Reported measurements

Task: give the experimental result for Pr0.7Sr0.3MnO3 (for Pr).
Answer: ordered moment 0.273 μB

Task: give the experimental result for TlMnF4(H2O) (powder, for Mn).
Answer: ordered moment 3.39 μB